Measured properties

Al2O3 (ceramic, 99.9% pure) was studied experimentally, and its shear modulus equals 155 GPa. NaCl was studied experimentally, and its shear modulus equals 14.5 GPa. Al2O3 (resolved on {0001}<11-20>, 1/(4 S1313) from elastic compliances, along [11-20], 298 K) was studied experimentally, and its shear modulus equals 147 GPa. BaF2 was studied experimentally, and its shear modulus equals 25 GPa. As measured, MnO (Fm-3m, manganosite, Hill average from single-crystal moduli, 298 K) is found to have a shear modulus of 68.3 GPa. NaCl (geometric mean [C44(C11-C12)/2]^1/2 from single-crystal stiffnesses) was studied experimentally, and its shear modulus equals 14.8 GPa. Fe (polycrystal, α, random orientation) was studied experimentally, and its shear modulus equals 82.38 GPa. Fe0.95O (wustite, isotropic average from single-crystal constants) was studied experimentally, and its shear modulus equals 46.8 GPa.